Measurements on Zn2AsO4(OH) (at 589 nm, greatest principal value) yield a refractive index of 1.8.